formula	resistivity (experimental) [μΩ cm]
Sc (P63/mmc, hcp, 298 K)	50.9
Ni0.73Cr0.27 (273 K)	110